Laboratory data

- MgSO4(H2O)7 (P212121, epsomite, first of four reported transitions, to unspecified high-pressure phase, approximate, 298 K): transition pressure (measured) 0.4 GPa
- TbPO4 (I41/amd, xenotime, to monazite, onset, hydrostatic): transition pressure (measured) 9.9 GPa